Experimental results

As measured, Ni0.507Al0.493 (Pm-3m, B2, for Co, 1423 to 1623 K) is found to have a diffusion prefactor D0 of 58 cm²/s.

Zn0.995Cu0.005 (for Zn, along c) was studied experimentally, and its diffusion prefactor D0 equals 0.035 cm²/s.

As measured, Pt (for H, 613 to 903 K) is found to have a diffusion prefactor D0 of 0.006 cm²/s.

PdH0.7 (for H) was studied experimentally, and its diffusion prefactor D0 equals 0.0009 cm²/s.

Nb (for Al, 1700 to 2000 K) was studied experimentally, and its diffusion prefactor D0 equals 450 cm²/s.

Cu0.13Ni0.87 (polycrystal, for Ni, 1323 to 1633 K) was studied experimentally, and its diffusion prefactor D0 equals 35 cm²/s.

Si (for Li) was studied experimentally, and its diffusion prefactor D0 equals 0.0027 cm²/s.

As measured, Si (intrinsic, for Ga) is found to have a diffusion prefactor D0 of 225 cm²/s.

Al2O3 (tritium as diffusing species, for H, 573 to 1273 K) was studied experimentally, and its diffusion prefactor D0 equals 6.4e-05 cm²/s.

InSb (F-43m, zinc blende, for Zn, 673 to 785 K) was studied experimentally, and its diffusion prefactor D0 equals 1.4e-07 cm²/s.

As measured, SiO2 (amorphous, hydrogen gas diffusion, for H, 573 to 1273 K) is found to have a diffusion prefactor D0 of 0.00056 cm²/s.

Cu0.948Zn0.052 (α-brass, for Zn, 1043 to 1193 K) was studied experimentally, and its diffusion prefactor D0 equals 0.066 cm²/s.